Reported measurements

- Pd (fcc): density (experimental) 11.97 g/cm³
- PrB6: density (experimental) 4.84 g/cm³
- Pr2(SO4)3(H2O)8 (monoclinic): density (experimental) 2.82 g/cm³
- Na2Se: density (experimental) 2.5 g/cm³
- SnS (Pnma, GeS type, X-ray density): density (experimental) 5.19 g/cm³
- Sb (rhomboedrisch): density (experimental) 6.69 g/cm³
- HgNH2Cl (Pmm2, powder, X-ray density): density (experimental) 5.56 g/cm³
- Pb (given as relative density): density (experimental) 11.3 g/cm³
- PbSO4 (anglesite, printed as specific gravity): density (experimental) 6.4 g/cm³
- Ti2AlN (H phase, from X-ray lattice parameters, 298 K): density (experimental) 4.31 g/cm³
- Ba3(B3O6)2 (R3c, β, calculated from X-ray cell): density (experimental) 3.85 g/cm³
- TiCl3 (α, 293 K): density (experimental) 2.66 g/cm³